Laboratory data

According to lab measurements, Ni2SiO4 (Pnma, olivine) has a volume thermal expansion coefficient of 34 10⁻⁶/K.
According to lab measurements, Pb5(PO4)3Cl (P21/c, β, monoclinic apatite, 1123 to 1173 K) has a volume thermal expansion coefficient of 87 10⁻⁶/K.
According to lab measurements, Al2SiO5 (kyanite, 673 K) has a volume thermal expansion coefficient of 28 10⁻⁶/K.
According to lab measurements, Cd (240 K) has a volume thermal expansion coefficient of 92 10⁻⁶/K.
According to lab measurements, NaBr (303 to 348 K) has a volume thermal expansion coefficient of 129 10⁻⁶/K.
According to lab measurements, Pb (80 K) has a volume thermal expansion coefficient of 72 10⁻⁶/K.
According to lab measurements, CaSiO3 (wollastonite, 298 K) has a volume thermal expansion coefficient of 30 10⁻⁶/K.
In the laboratory, KCl (303 to 348 K) shows a volume thermal expansion coefficient of 115 10⁻⁶/K.